Measured properties

Ta2O (cubic) by measurement -> unit cell a = 6.68 Å
LiNpF5 (I41/a) by measurement -> unit cell c = 6.478 Å
SbAs (R-3m, stibarsen) by measurement -> unit cell a = 4.02 Å, c = 10.8 Å
Eu0.5Sr0.5Ta4O11 (tetragonal) by measurement -> unit cell a = 52.7 Å, c = 7.77 Å
NbS2Cl (triclinic) by measurement -> unit cell a = 8.615 Å, b = 24.754 Å, c = 6.719 Å
Bi4O7 by measurement -> unit cell a = 6.725 Å, b = 6.995 Å, c = 7.796 Å
Nb6I11 by measurement -> unit cell a = 11.299 Å, b = 15.309 Å, c = 13.558 Å
Ba10(CrO4)6Cl2 (P63/m, apatite) by measurement -> unit cell a = 10.511 Å
V2C (P63/mmc, Fe2N type) by measurement -> unit cell a = 2.86 Å, c = 4.54 Å
Cu2CoSnS4 (tetragonal) by measurement -> unit cell c = 10.818 Å
Na2BeSi2O6 (chkalovite) by measurement -> unit cell a = 21.1 Å, b = 21.1 Å, c = 6.87 Å
AlN (P63mc, wurtzite) by measurement -> unit cell a = 3.111 Å, c = 4.979 Å
TiO2 (I41/amd, film, anatase, sol-gel, annealed at 773 K) by measurement -> unit cell a = 3.78 Å, c = 9.511 Å
W2N (fcc) by measurement -> unit cell a = 4.126 Å
Na28Ca4(Si4Al4O16)6(SO4)6S2(CO2)(H2O)2 (slyudyankaite, triclinic) by measurement -> unit cell a = 9.052 Å, b = 12.881 Å, c = 25.681 Å
Ca3Al2O6 (cubic, pure) by measurement -> unit cell a = 15.291 Å
TaC0.58 (γ, fcc) by measurement -> unit cell a = 4.421 Å
Ca4Fe2Mn0.5Ti0.5O9 (layered brownmillerite, average structure, average orthorhombic Amma cell) by measurement -> unit cell a = 5.351 Å, b = 26.669 Å, c = 5.491 Å
BaCe0.2Zr0.6Y0.2O3 (Pm-3m, ceramic, cubic perovskite, oxygen-deficient, O3-delta) by measurement -> unit cell a = 4.268 Å
AlPO4 (orthorhombic (pseudotetragonal), 473 K) by measurement -> unit cell a = 7.115 Å, b = 7.111 Å, c = 7.039 Å
H2O (P63/mmc, ice I (hexagonal)) by measurement -> unit cell a = 4.5 Å, c = 7.32 Å
Na3Sb (P63/mmc, α, hexagonal) by measurement -> unit cell a = 5.36 Å, c = 9.5 Å
GeSe0.825Te0.175 (cubic, 808 K) by measurement -> unit cell a = 5.78 Å
YBa2Cu3O6 (P4/mmm, tetragonal 123-T, approximate, rounded value) by measurement -> unit cell a = 3.9 Å, c = 11.8 Å
Cu2GeTe3 (tetragonal, cell with c/a near 2) by measurement -> unit cell a = 5.956 Å, c = 11.852 Å
YBa2Cu3O6.45 (orthorhombic) by measurement -> unit cell a = 3.829 Å, b = 3.875 Å, c = 11.71 Å
Br2 (A14 (I2 type), 123 K) by measurement -> unit cell a = 6.68 Å, b = 8.74 Å, c = 4.49 Å
Hf5Ge3 (P63/mcm, hexagonal) by measurement -> unit cell a = 7.88 Å, c = 5.53 Å
Cu5Sn2S7 (monoclinic) by measurement -> unit cell a = 12.058 Å, b = 5.406 Å
AlF3 (D0_14) by measurement -> unit cell a = 4.92 Å, c = 12.48 Å
Li4BeO3 (triclinic) by measurement -> unit cell a = 5.49 Å, b = 9.53 Å, c = 4.93 Å
AmVO3 (GdVO3 type, orthorhombic) by measurement -> unit cell a = 5.45 Å, c = 7.76 Å